Ca3Al2(SiO4)3 (grossular) | measured | unit cell a = 11.85 Å
RbSc(SO4)2 (P321, hexagonal) | measured | unit cell a = 5.052 Å
Co2TiO4 (Fd-3m, spinel) | measured | unit cell a = 8.446 Å
NaSr4(BN2)3 (cubic) | measured | unit cell a = 7.568 Å
PCl5 (P4/n) | measured | unit cell a = 9.31 Å, c = 7.48 Å
KNbO3 (orthorhombic perovskite, 298 K) | measured | unit cell a = 5.697 Å, b = 3.971 Å, c = 5.722 Å
Sn (β (white tin), body-centred tetragonal) | measured | unit cell a = 5.83 Å, c = 3.18 Å
SrY2S4 (CaFe2O4 type) | measured | unit cell a = 11.97 Å, b = 14.34 Å, c = 3.99 Å
Sc5Rh4Si10 (P4/mbm, Sc5Co4Si10 type) | measured | unit cell a = 12.344 Å
Bi24Pb2O40 (I23, powder, γ-Bi2O3-like (bcc), oxygen content 40-δ) | measured | unit cell a = 10.292 Å
Rh3Si4 (Rh3Si4 type) | measured | unit cell a = 18.819 Å, b = 3.609 Å, c = 5.801 Å
Nd2S3 (γ) | measured | unit cell a = 8.527 Å
Cs0.94(NH4)0.06H2PO4 (monoclinic, paraelectric, 298 K) | measured | unit cell a = 7.893 Å, b = 6.383 Å, c = 4.876 Å
FeWO4 (ferberite) | measured | unit cell b = 5.69 Å, c = 4.93 Å
LaAsO4 (monazite type, P21/n) | measured | unit cell a = 7.008 Å, b = 7.212 Å, c = 6.767 Å
N2 (P63/mmc, hcp (A3)) | measured | unit cell a = 4.039 Å, c = 6.67 Å
PbCO3 (cerussite, aragonite type) | measured | unit cell a = 5.14 Å, b = 8.45 Å, c = 6.1 Å
PbAl3(OH)6(PO4)(SO4) (R-3m, hinsdalite) | measured | unit cell a = 7.029 Å, c = 16.789 Å
Bi4Ti3O12 | measured | unit cell c = 32.8 Å
Ba2GeTe5 (orthorhombic) | measured | unit cell a = 6.79 Å, b = 23.72 Å, c = 6.93 Å
Fe3Th7 (hexagonal) | measured | unit cell a = 9.85 Å
TiCu (P4/nmm, B11) | measured | unit cell a = 3.108 Å
Na2Ga2GeSe6 (orthorhombic) | measured | unit cell a = 12.985 Å, b = 23.88 Å, c = 7.585 Å
Fe3Al2(SiO4)3 (Ia-3d, almandine, 100 K) | measured | unit cell a = 11.512 Å